{"formula": "CePt3Si (CePt3B type)", "source": "lab-measured", "magnetic order": "antiferromagnetic"}
{"formula": "EuNiO3 (monoclinically distorted perovskite, bulk compound)", "source": "lab-measured", "magnetic order": "antiferromagnetic"}
{"formula": "MnPS3 (antiferromagnetic within layers)", "source": "lab-measured", "magnetic order": "antiferromagnetic"}
{"formula": "Dy (hcp, antiferromagnetic between θ and TN)", "source": "lab-measured", "magnetic order": "ferromagnetic"}
{"formula": "CeCoIn4.925Cd0.075 (P4/mmm, HoCoGa5 type)", "source": "lab-measured", "magnetic order": "antiferromagnetic"}
{"formula": "NdRu4P12 (Im-3, filled skutterudite)", "source": "lab-measured", "magnetic order": "ferromagnetic"}
{"formula": "MnF2 (spins along c)", "source": "lab-measured", "magnetic order": "antiferromagnetic"}
{"formula": "Fe4N (perovskite type)", "source": "lab-measured", "magnetic order": "ferromagnetic"}
{"formula": "Fe3C", "source": "lab-measured", "magnetic order": "ferromagnetic"}
{"formula": "Ca2Fe2O5 (brownmillerite, G-type)", "source": "lab-measured", "magnetic order": "antiferromagnetic"}
{"formula": "NpAs (NaCl type, type I below 142 K)", "source": "lab-measured", "magnetic order": "antiferromagnetic"}
{"formula": "Rb2Cr8O16", "source": "lab-measured", "magnetic order": "ferromagnetic"}
{"formula": "TbN", "source": "lab-measured", "magnetic order": "ferromagnetic"}
{"formula": "Cr (spin density wave)", "source": "lab-measured", "magnetic order": "antiferromagnetic"}
{"formula": "Gd3Mn2GaGe2O12 (garnet)", "source": "lab-measured", "magnetic order": "ferrimagnetic"}
{"formula": "FeOOH (δ' (feroxyhite))", "source": "lab-measured", "magnetic order": "ferrimagnetic"}
{"formula": "MnBi2Te4 (layered antiferromagnetic, perpendicular anisotropy)", "source": "lab-measured", "magnetic order": "antiferromagnetic"}
{"formula": "FeTiO3 (with weak parasitic ferromagnetism from spin canting)", "source": "lab-measured", "magnetic order": "antiferromagnetic"}
{"formula": "YbNi3Al9 (R32, ErNi3Al9 type)", "source": "lab-measured", "magnetic order": "antiferromagnetic"}
{"formula": "DyFe0.998Co0.002O3 (G_y iron spin configuration below 138.9 K)", "source": "lab-measured", "magnetic order": "antiferromagnetic"}
{"formula": "Cr2O3 (R-3c, haematite type, collinear + - + - moments along c)", "source": "lab-measured", "magnetic order": "antiferromagnetic"}
{"formula": "PrNiSi2 (Cmcm, CeNiSi2 type)", "source": "lab-measured", "magnetic order": "ferromagnetic"}
{"formula": "Gd1.5Y1.5Fe4.5Al0.5O12 (garnet)", "source": "lab-measured", "magnetic order": "ferrimagnetic"}
{"formula": "EuFeO3 (Pnma, weak ferromagnetic moment)", "source": "lab-measured", "magnetic order": "antiferromagnetic"}
{"formula": "SmB2C2", "source": "lab-measured", "magnetic order": "antiferromagnetic"}
{"formula": "PrBa2Cu3O7 (Pr sublattice, approximate oxygen content)", "source": "lab-measured", "magnetic order": "antiferromagnetic"}
{"formula": "MnCrO4", "source": "lab-measured", "magnetic order": "antiferromagnetic"}
{"formula": "CuSO4(H2O)5 (triclinic)", "source": "lab-measured", "magnetic order": "antiferromagnetic"}
{"formula": "HgCr2Se4 (spinel)", "source": "lab-measured", "magnetic order": "ferromagnetic"}
{"formula": "In0.93Mn0.07As (film, 9 nm p-type layer on AlSb)", "source": "lab-measured", "magnetic order": "ferromagnetic"}
{"formula": "NpNiGa5 (canted, with ferromagnetic component along c)", "source": "lab-measured", "magnetic order": "antiferromagnetic"}
{"formula": "La0.5Ca0.5MnO3 (perovskite, CE-type, charge and orbital ordered)", "source": "lab-measured", "magnetic order": "antiferromagnetic"}